By experiment, one obtains for KCl (4 K) an electronic permittivity of 2.19.
By experiment, one obtains for NaCl an electronic permittivity of 2.39.
Measurements on Te (wavelength 7-20 um, along c) yield an electronic permittivity of 36.
By experiment, one obtains for KCl (Fm-3m, NaCl type) an electronic permittivity of 2.19.
By experiment, one obtains for Sb2Se3 (along c, 300 K) an electronic permittivity of 15.1.
Measurements on LiCl yield an electronic permittivity of 2.68.
By experiment, one obtains for La2O3 an electronic permittivity of 4.
By experiment, one obtains for SiO2 (quartz, extrapolated from visible refractive index, in the basal plane) an electronic permittivity of 2.35.
By experiment, one obtains for KMnF3 (Pm-3m, cubic perovskite) an electronic permittivity of 2.1.
By experiment, one obtains for GaN (film, in the basal plane) an electronic permittivity of 5.11.
By experiment, one obtains for KMgF3 (Pm-3m, cubic perovskite) an electronic permittivity of 2.04.
Measurements on Ga2O3 (C2/m, β) yield an electronic permittivity of 3.57.
By experiment, one obtains for CdSnAs2 (I-42d, chalcopyrite) an electronic permittivity of 13.69.
By experiment, one obtains for SnO2 (approximate value) an electronic permittivity of 4.1.
By experiment, one obtains for NaCl (square of refractive index) an electronic permittivity of 2.37.
By experiment, one obtains for InP (ZnS structure) an electronic permittivity of 9.6.
By experiment, one obtains for ZnTe (F-43m, zincblende) an electronic permittivity of 7.3.
By experiment, one obtains for KMnF3 (cubic, 300 K) an electronic permittivity of 2.1.
Measurements on KMg3AlSi3O10(OH)2 (phlogopite, at optical frequencies, along b) yield an electronic permittivity of 2.58.
Measurements on ZnO (P63mc, wurtzite, in the basal plane) yield an electronic permittivity of 3.68.
Measurements on InSb yield an electronic permittivity of 15.9.
Measurements on InP (F-43m, zincblende, 300 K) yield an electronic permittivity of 9.66.
Measurements on HgTe (1.4e+18 carriers per cm³, n-type, background value at plasma edge, zero field, 85 K) yield an electronic permittivity of 12.9.
Measurements on CdSe (P63mc, wurtzite, along c) yield an electronic permittivity of 6.05.